Laboratory data

TbFe3(BO3)4 (huntite type) | experimental | magnetic order antiferromagnetic
Nd (sinusoidal) | experimental | magnetic order antiferromagnetic
Co2TiAl (Fm-3m, polycrystal, L21 Heusler) | experimental | magnetic order ferromagnetic
Co2ZrSn | experimental | magnetic order ferromagnetic
Cr0.991Ru0.009 | experimental | magnetic order antiferromagnetic
K3Fe(CN)6 (P21/c) | experimental | magnetic order antiferromagnetic
EuSe (low field, metamagnetic) | experimental | magnetic order antiferromagnetic
HfFe2 (Fd-3m, λ2 (MgCu2 type)) | experimental | magnetic order ferromagnetic
SrCrO3 (P4/mmm, tetragonal perovskite, C-type; minority tetragonal phase) | experimental | magnetic order antiferromagnetic
ErPd2Sn | experimental | magnetic order antiferromagnetic
Fe7Se8 (B8_1 type with ordered vacancies) | experimental | magnetic order ferrimagnetic
Ce2Au3Sn6 (polycrystal) | experimental | magnetic order antiferromagnetic